## Ti0.85Hf0.15 (bcc β, congruent minimum of solidus and liquidus)
Experimental results
melting point: 1650 °C

## Cr5Ge3 (incongruent (peritectic), approximate)
Experimental results
melting point: 1250 °C